Values from experiment

formula	unit cell (measured)
NaNbO3 (powder)	a = 5.503 Å, b = 5.547 Å, c = 15.499 Å
V4AlC2.67 (413 MAX phase)	a = 2.93 Å, c = 22.745 Å
Fe0.902O (Fm-3m, wüstite)	a = 4.3 Å
SiO2 (P-62c, β-tridymite, high-temperature form)	a = 5.03 Å, c = 8.22 Å
CdCu3Ti4O12 (ceramic)	a = 7.384 Å
Ni13P3Sn8 (powder, T4, triclinic Ni13P3Sn8 type)	a = 6.479 Å
In2O3 (cubic)	a = 10.11 Å
MoB (I41/amd, Bg)	a = 3.12 Å, c = 17 Å
Li2MnZrF8 (I-4, Li2CaUF8 type, tetragonal)	a = 5.052 Å, c = 10.327 Å
Cd (hP2, 298 K)	a = 2.979 Å, c = 5.617 Å
Pb4O2(OH)2(SO4) (kennygayite, triclinic)	a = 6.378 Å, b = 7.454 Å, c = 10.308 Å
Al4Sr (I4/mmm, tetragonal)	c = 11.1 Å